[experimental] SiO2 (at 56000 nm, quartz, in the basal plane): refractive index = 2.2
[experimental] LiI (Eu-doped, 6Li isotope, at 470-485 nm): refractive index = 2
[experimental] Mg(OH)2 (at 589 nm, brucite, along c): refractive index = 1.6
[experimental] As2S3 (amorphous, at 1395.06 nm, 298 K): refractive index = 2.4
[experimental] CaAl2Si4O12(H2O)4 (at 589 nm, laumontite, single listed value): refractive index = 1.5
[experimental] BaAl2Si2O8 (at 589 nm, paracelsian, natural mineral, 92 mol% BaAl2Si2O8, greatest principal value): refractive index = 1.6
[experimental] FePO4(H2O)2 (at 589 nm, greatest principal value): refractive index = 1.8
[experimental] Na2B4O7(H2O)10 (at 589 nm, borax, middle principal value): refractive index = 1.5